[measured] Li3AlN2 (cubic): unit cell = a = 9.43 Å
[measured] AgPt3 (Pm-3m, AuCu3 I type (L1_2)): unit cell = a = 3.9 Å